Experimental results

| formula | unit cell, experimental |
|---|---|
| K(Ga0.5Na0.5)F3 (perovskite type) | a = 8.246 Å |
| Nb76.3Sn23.7 (Pm-3n, polycrystal, β-W structure (A15), hot-pressed and annealed; nominal composition inferred from lattice parameter, 298 K) | a = 5.288 Å |
| CaC2 (I4/mmm, CaC2 type, tetragonal) | c = 6.38 Å |
| FeS (P63/mmc, powder, NiAs type (1A,1C), 613 K) | a = 3.531 Å, c = 5.779 Å |
| Zn2In2S5 (hexagonal, polytype III_b) | c = 46.27 Å |
| Cs2RbCeF7 (cubic, (NH4)3ZrF7 type) | a = 9.79 Å |
| Al2Si4N6O2 (β) | a = 7.658 Å |
| Y2Ir2O7 (Fd-3m, ceramic, pyrochlore) | a = 10.2 Å |
| EuO (powder, slightly Eu-rich, nearly stoichiometric) | a = 5.143 Å |
| BN (hexagonal) | a = 2.504 Å, c = 6.661 Å |
| VC0.73 (Fm-3m, fcc (B1), vanadium-rich phase limit) | a = 4.131 Å |
| La1.95Ba0.05CuO4 (orthorhombic) | a = 5.357 Å, b = 13.165 Å, c = 5.399 Å |
| NdPt3 (Pm-3m, ordered Cu3Au type) | a = 4.059 Å |
| Mg3SiO4F2 (norbergite, Pnmb setting, 298 K) | a = 8.727 Å, b = 10.271 Å, c = 4.709 Å |
| S (α (yellow, orthorhombic), 293 K) | a = 10.5 Å, b = 12.95 Å, c = 24.6 Å |
| CeS (cubic) | a = 5.778 Å |
| Sr14Pb5Ge11Se44 (hexagonal) | a = 20.012 Å, c = 12.055 Å |
| Ag2WO4 (high-temperature) | a = 10.89 Å, b = 12.03 Å, c = 5.92 Å |
| K2SrFe(NO2)6 (J2_1 or related cubic structure) | a = 10.32 Å |
| La0.7Sr0.3MnO3 (powder, orthorhombic perovskite, Pnma setting, 298 K) | a = 5.451 Å, b = 7.739 Å, c = 5.498 Å |
| Ba3Sr4(BO3)3F5 (P63mc) | a = 10.895 Å, c = 6.938 Å |
| SiO2 (β-quartz, 873 K) | a = 5.01 Å, c = 5.47 Å |
| ZnGa2S4 (defect chalcopyrite, structure assignment uncertain, 298 K) | a = 5.274 Å, c = 10.44 Å |
| EuMg5 (P63/mmc, powder) | a = 10.412 Å, c = 10.762 Å |
| BaCrO3 (R-3m, 27R) | a = 5.652 Å, c = 62.75 Å |
| MnAl4 | a = 28.41 Å, c = 12.39 Å |
| AgGaSe2 (I-42d, chalcopyrite, 298 K) | a = 5.98 Å, c = 10.88 Å |
| MgRh2O4 (Fd-3m, polycrystal, spinel) | a = 8.5 Å |
| Be2B (Fm-3m, CaF2 type) | a = 4.672 Å |
| Co3Sn2S2 (rhombohedral, 180 K) | a = 5.361 Å |
| Mg(H2O)6SnCl6 (J6_1 type) | a = 10.71 Å, c = 11.01 Å |
| Ce2SiS5 (La2GeS5 type, monoclinic, unique axis c) | a = 7.798 Å, b = 7.54 Å, c = 12.524 Å |